According to lab measurements, HoNi3Al16 (orthorhombic) has a unit cell of a = 3.991 Å, b = 15.75 Å, c = 26.92 Å.
In the laboratory, Mg2SiS4 (orthorhombic) shows a unit cell of a = 12.64 Å, b = 7.47 Å, c = 5.92 Å.
According to lab measurements, K2Se (Fm-3m, CaF2 type) has a unit cell of a = 7.695 Å.
In the laboratory, IF7 (disordered phase, 163 K) shows a unit cell of a = 6.28 Å.
In the laboratory, GeAs4Te7 (trigonal, metastable compound) shows a unit cell of a = 4.069 Å, c = 23.31 Å.
In the laboratory, NH4BH4 (Fm-3m, powder) shows a unit cell of a = 6.978 Å.
According to lab measurements, SrTbO3 (orthorhombic, Pnma setting) has a unit cell of a = 5.962 Å, b = 8.351 Å, c = 5.873 Å.
According to lab measurements, SrZnO2 (orthorhombic) has a unit cell of a = 5.84 Å, b = 3.35 Å, c = 11.37 Å.
In the laboratory, NiTe2 (melonite, cadmium iodide type) shows a unit cell of a = 3.869 Å, c = 5.308 Å.
According to lab measurements, Ag8SiS6 (cubic) has a unit cell of a = 21 Å.
According to lab measurements, Ca10(SiO4)3(SO4)3(OH)2 (hydroxylellestadite, hexagonal) has a unit cell of a = 9.54 Å.
In the laboratory, Na2Ga2GeS6 (orthorhombic) shows a unit cell of b = 22.584 Å.
In the laboratory, ZnO (P63mc, film, wurtzite, Al-doped, on Al2O3, deposited at 500 C, 300 K) shows a unit cell of c = 5.19 Å.
According to lab measurements, UOSe (P4/nmm, PbFCl type) has a unit cell of a = 3.904 Å, c = 6.979 Å.
According to lab measurements, PbAs2O6 (P-31m, PbSb2O6 type) has a unit cell of a = 4.87 Å, c = 5.49 Å.
In the laboratory, Sm2SiO4Te (orthorhombic) shows a unit cell of a = 6.238 Å, b = 7.131 Å, c = 11.123 Å.
In the laboratory, Mn(OH)2 (brucite type) shows a unit cell of a = 3.34 Å.
According to lab measurements, (NH4)2PdCl6 (cubic) has a unit cell of a = 9.81 Å.
According to lab measurements, InCrO3 has a unit cell of a = 5.17 Å, b = 5.355 Å, c = 7.543 Å.
In the laboratory, Ca0.2Sr0.8AlSiN3 (orthorhombic) shows a unit cell of b = 5.737 Å.
According to lab measurements, Ca2.3Mg0.8Al1.5Si1.1Fe8.3O20 (SFCA) has a unit cell of a = 10.395 Å, b = 9.06 Å, c = 10.546 Å.
According to lab measurements, NiS (α, hR6) has a unit cell of a = 9.61 Å.
In the laboratory, Er(OH)2Cl (2s orthorhombic Ln(OH)2Cl type) shows a unit cell of a = 6.2 Å, b = 3.61 Å, c = 12.55 Å.
According to lab measurements, Tc has a unit cell of a = 2.737 Å, c = 4.395 Å.
In the laboratory, TiB2 (P6/mmm, C32) shows a unit cell of a = 3.04 Å, c = 3.23 Å.
In the laboratory, Pu (β, phase stable above 125 C) shows a unit cell of a = 9.284 Å, b = 10.463 Å, c = 7.859 Å.
In the laboratory, PbSb2S4 (zinkenite, orthorhombic) shows a unit cell of a = 12.29 Å, b = 13.6 Å, c = 8.66 Å.
In the laboratory, SmCo2B2 (I4/mmm, 298 K) shows a unit cell of c = 9.673 Å.
According to lab measurements, Au2Bi (Fd-3m, C15 (Cu2Mg type)) has a unit cell of a = 7.94 Å.
According to lab measurements, CaAl2Si2O7(OH)2(H2O) (lawsonite) has a unit cell of a = 8.79 Å, b = 5.84 Å, c = 13.12 Å.
According to lab measurements, Ir2P (anti-CaF2 type) has a unit cell of a = 5.543 Å.
According to lab measurements, NaNiF3 (orthorhombic, 298 K) has a unit cell of a = 5.36 Å, b = 5.525 Å, c = 7.705 Å.